Experimental results

Measurements on Sn (polycrystal, 99.8% minimum purity) yield a melting point of 505 K.
Measurements on Ra yield a melting point of 1000 K.
By experiment, one obtains for O2 (solid I) a melting point of 54.39 K.
By experiment, one obtains for Tl2GeTe5 (incongruent, approximate) a melting point of 540 K.
By experiment, one obtains for GeTe a melting point of 998 K.
Measurements on TlI (cubic) yield a melting point of 715 K.
By experiment, one obtains for W (bcc) a melting point of 3672 K.
Measurements on Pb (temperature on IPTS-68 scale) yield a melting point of 600.65 K.